Laboratory data

formula, source, bulk modulus [GPa]
BeO, measured, 228
"AgCl (from single-crystal elastic constants, 298 K)", measured, 44.2
Ir, measured, 363
"MgSiO3 (enstatite, adiabatic, Voigt-Reuss-Hill average, 298 K)", measured, 107.5
"MgF2 (P42/mnm, rutile, isothermal)", measured, 99.6
"Li (Im-3m, bcc)", measured, 11
S (298 K), measured, 7.61
Ir (fcc), measured, 355